Experimental results

[experimental] Zr2Sb (hexagonal): unit cell = a = 8.42 Å, c = 5.61 Å
[experimental] Ru (surface lattice constant of (0001)): unit cell = a = 2.71 Å